[measured] Fe0.757Ni0.243 (for Fe, 1273 to 1473 K): diffusion prefactor D0 = 0.35 cm²/s
[measured] Fe (fcc, for C): diffusion prefactor D0 = 0.2 cm²/s
[measured] NaCl (saturation diffusion coefficient, for Pb, 621 to 826 K): diffusion prefactor D0 = 0.0175 cm²/s
[measured] Ni (for H, 473 to 693 K): diffusion prefactor D0 = 0.00522 cm²/s
[measured] Ni (for Ti, 1400 to 1600 K): diffusion prefactor D0 = 0.86 cm²/s
[measured] Ni0.62Cr0.38 (fcc, for Cr, 1163 to 1633 K): diffusion prefactor D0 = 0.2 cm²/s
[measured] InP (F-43m, zincblende, for In, 1111 to 1253 K): diffusion prefactor D0 = 100000 cm²/s
[measured] Ta (Im-3m, bcc, bulk self-diffusion, for Ta): diffusion prefactor D0 = 0.12 cm²/s
[measured] Si (combined data cover 1100-1400 C, for Si): diffusion prefactor D0 = 1800 cm²/s
[measured] Ti (beta, for H, 773 to 1373 K): diffusion prefactor D0 = 0.0054 cm²/s
[measured] Cu0.41Zn0.59 (γ, chemical interdiffusion coefficient, for Zn, 648 to 923 K): diffusion prefactor D0 = 0.0245 cm²/s
[measured] Ni (dilute tritium, for T): diffusion prefactor D0 = 0.0043 cm²/s
[measured] Cd (for Ag, along c, 478 to 583 K): diffusion prefactor D0 = 1.41 cm²/s
[measured] Fe2SiO4 (Fe-Mg interdiffusion, oxygen fugacity 1e-12, for Mg, along c, 1398 to 1473 K): diffusion prefactor D0 = 0.029 cm²/s
[measured] InSb (F-43m, zinc blende, for Sn, 673 to 785 K): diffusion prefactor D0 = 5.5e-08 cm²/s
[measured] Ni (fcc, for D, 220 to 1273 K): diffusion prefactor D0 = 0.0042 cm²/s